Experiments find that Fe2Ti4N (Fd-3m, W3Fe3C type) has a unit cell of a = 11.32 Å.
Experiments find that Ta4C3 (R-3m, laitakarite type) has a unit cell of a = 3.12 Å, c = 30 Å.
Experiment gives Co2TaGa (Fm-3m, Cu2MnAl type) a unit cell of a = 5.92 Å.
Experiments find that NiI2 (R-3m, CdCl2 type) has a unit cell of c = 19.6 Å.
Experiments find that TiB2 (film, phase in multiphase electroexplosion-alloyed layer on steel) has a unit cell of c = 3.22 Å.
Experiment gives CeCo1.33Sn4.33 (PrRh1.33Sn4.33 type) a unit cell of a = 9.59 Å.
Experiment gives Pr(OH)2Cl (1s monoclinic) a unit cell of c = 6.85 Å.
Experiment gives CuU3O10 (pseudo-hexagonal, alpha-UO3 type pseudo-cell, 1/4 formula unit) a unit cell of a = 3.77 Å, c = 4.17 Å.
Experiment gives Am(IO3)3 (α) a unit cell of a = 7.24 Å, b = 8.54 Å, c = 13.51 Å.
Experiment gives U (α, tentative data, 300 K) a unit cell of b = 5.86 Å, c = 4.94 Å.
Experiments find that PbTe (cF8) has a unit cell of a = 6.45 Å.
Experiments find that TiAs (TiP type) has a unit cell of a = 3.64 Å.
Experiment gives K2Ag2GeSe4 (orthorhombic) a unit cell of a = 6.61 Å, b = 13.78 Å, c = 21.82 Å.
Experiments find that SiC (β) has a unit cell of a = 4.35 Å.
Experiments find that (PbS)1.18(TiS2)2 (monoclinic misfit layer, TiS2 sublattice) has a unit cell of a = 3.4 Å, b = 5.87 Å, c = 17.41 Å.
Experiment gives CoGa2S4 (I-4, α) a unit cell of a = 5.25 Å, c = 10.39 Å.